Laboratory data

compound	bond length (experimental) [Å]
Pd2Si (for Pd-Si)	2.4
Mg0.3Fe0.7SiO3 (clinohypersthene (clinopyroxene), mean of 4 bonds, SiA site, for Si-O)	1.6
LaOCl (P4/nmm, PbFCl type, set of four equal M-Cl bonds, for La-Cl)	3.2
Mn (beta-Mn (A13), for Mn-Mn)	2.4
K2NaGaAs2 (Ibam, for Ga-As)	2.5
Nb (bcc, for Nb-Nb, 298 K)	2.9
MgSiO3 (orthoenstatite, tetrahedron mean, site SiB, for Si-O)	1.6
Rb2Pd(CN)4(H2O)1 (C2-N2, uncorrected for thermal motion, for C-N)	1.1
LiN2H3BH3 (Pbca, β, for N-N, 298 K)	1.5
La0.952Mn0.952O3 (R-3c, rhombohedral perovskite, for Mn-O, 300 K)	1.9
Bi2In4S9 (Bi2In4S9 type, tetrahedral In, for In-S)	2.5
CrO2 (P42/mnm, powder, rutile, two equal bonds of MX6 octahedron, for Cr-O, 10 K)	1.9
Be (P63/mmc, hcp, for Be-Be)	2.2
AlH3 (α, for Al-H)	1.7
La2NiO4 (in-plane Ni-O bond, for Ni-O)	1.9
Ba1.14Mo8O16 (Mo1-O1 capping, regular cluster, for Mo-O)	2.1
MoCl5 (terminal Mo-Cl in dimer, for Mo-Cl)	2.2
PbO2 (Pbcn, α-PbO2, shortest of three distances, for Pb-O)	2.1
SiO2 (quartz, mean over the polyhedron, for Si-O)	1.6
HgS (cinnabar, shortest of three Hg-X distances, for Hg-S, along a)	2.4
Ce(IO3)4 (P42/n, tetragonal, shortest of three, for I-O)	1.8
Cu3(PO4)2 (P-1, square-planar Cu site, longer pair, for Cu-O)	2
SrN2 (I4/mmm, powder, CaC2 I type, for N-N)	1.2
In2.9Mo15Se19 (shortest intracluster distance, for Mo-Mo)	2.7